Reported measurements

formula, source, density [g/cm³]
"Zn3B4O9 (amorphous, amorphous powder)", experimental, 3.64
Au2BaSnS4 (C2221), experimental, 6.418
"Li2PdF6 (P21/c, Na2SnF6 type)", experimental, 4
"Na4SnSe4(H2O)16 (monoclinic, directly measured)", experimental, 2.2
Mg(IO3)2(H2O)4, experimental, 3.283
"HgTe (F-43m, zincblende, 300 K)", experimental, 8.12
YAlO3 (Pnma), experimental, 5.35
"SiC (ceramic, hot-pressed, porosity below 1%)", experimental, 3.2
"Bi2PdO4 (P4/ncc, tetragonal, Bi2CuO4 type, X-ray density)", experimental, 8.93
"Mg0.76Mn1.24BO4 (P21/c, warwickite, monoclinic distorted)", experimental, 3.887
HBO2, experimental, 1.79
Pt (average specific gravity), experimental, 21.5